Values from experiment

Na2SO4 (thenardite, printed as specific gravity) was studied experimentally, and its density equals 2.6 g/cm³.

As measured, (NH4)3Fe(CN)6 (291 K) is found to have a density of 1.78 g/cm³.

Ca5(PO4)3F (apatite, natural green apatite, 0.57 wt% CO2, minor rare earths) was studied experimentally, and its density equals 3.22 g/cm³.

As measured, Li3AsO4 (288 K) is found to have a density of 3.07 g/cm³.

As measured, La is found to have a density of 6.138 g/cm³.

As measured, PuO2 (cubic, theoretical (fully dense)) is found to have a density of 11.46 g/cm³.

As measured, C (diamond, 298 K) is found to have a density of 3.515 g/cm³.

As measured, Be3Al2Si6O18 (beryl, emerald variety) is found to have a density of 2.72 g/cm³.

Cu2S (chalcocite, specific gravity) was studied experimentally, and its density equals 5.7 g/cm³.

As measured, Ca2Al2SiO7 (tetragonal, 298 K) is found to have a density of 3.048 g/cm³.

Ag (half-hard temper) was studied experimentally, and its density equals 10.49 g/cm³.

Y2(MoO4)3 (tetragonal) was studied experimentally, and its density equals 4.79 g/cm³.